[experimental] PoCl2 (orthorhombic): density = 6.5 g/cm³
[experimental] AlBr3(H2O)6 (298 K): density = 2.5 g/cm³
[experimental] Yb (298 K): density = 7.02 g/cm³
[experimental] TlNO3 (specific gravity): density = 5.5 g/cm³
[experimental] W2B5 (hexagonal (ε)): density = 13.1 g/cm³
[experimental] ZnSO4(H2O)7 (orthorhombic): density = 1.966 g/cm³
[experimental] PbWO4 (P21/c, raspite, X-ray density): density = 8.45 g/cm³
[experimental] Gd3Ga5O12 (garnet): density = 7.05 g/cm³
[experimental] Cs2Sn2S6 (triclinic, X-ray density): density = 3.78 g/cm³
[experimental] LiAlO2 (R-3m, α): density = 3.41 g/cm³
[experimental] BaCa(CO3)2 (alstonite, specific gravity): density = 3.706 g/cm³
[experimental] PuRu2 (Fd-3m, Cu2Mg type, from X-ray cell): density = 14.06 g/cm³
[experimental] Ba0.56Sr0.44ZrO3 (theoretical density from XRD): density = 5.89 g/cm³
[experimental] Au (from specific gravity, average value): density = 19.3 g/cm³
[experimental] HgTe (F-43m, sphalerite, 298 K): density = 8.0855 g/cm³
[experimental] Ag (silver, 298 K): density = 10.5 g/cm³
[experimental] Sn (β (white, body-centred tetragonal)): density = 7.29 g/cm³
[experimental] Rh20Si13: density = 9.128 g/cm³
[experimental] Y3Al5O12 (garnet, Ce-doped): density = 4.57 g/cm³
[experimental] NH4Br (solid, 300 K): density = 2.4314 g/cm³
[experimental] H2O (ice, hexagonal, 273 K): density = 0.915 g/cm³
[experimental] Sn (tetragonal, 263 K): density = 7.29 g/cm³
[experimental] NaNO2 (printed as specific gravity, 293 K): density = 2.17 g/cm³
[experimental] CaO (ceramic, bulk density of ceramic product): density = 3.32 g/cm³